Laboratory data

formula, source, saturation moment per atom [μB]
"MnSi (P213, FeSi type)", experimental, 0.2